Measured properties

composition, source, thermal conductivity [W/(m K)]
"TaSi2 (ceramic, pressed and sintered, 298 K)", measured, 12